Experiments find that AlN (ceramic, sintered substrate) has a Young's modulus of 276 GPa.
Experiment gives C (Fd-3m, diamond, on (111) plane, along in (111) plane) a Young's modulus of 1165 GPa.
Experiments find that Ti has a Young's modulus of 117.21 GPa.
Experiments find that MgO (along [111]) has a Young's modulus of 349 GPa.
Experiments find that ThO2 (ceramic) has a Young's modulus of 229 GPa.
Experiment gives NiTi (polycrystal, martensite, secant modulus at 10 N load, commercial 0.156 mm shape-memory wire, untrained, 296 K) a Young's modulus of 33.4 GPa.
Experiments find that Y3Al5O12 (Ia-3d, garnet, Nd-doped, about 1 at.%) has a Young's modulus of 279.9 GPa.
Experiments find that Cr2AlC (polycrystal, sintered, density 4.94 g/cm3, parallel to compaction direction) has a Young's modulus of 282 GPa.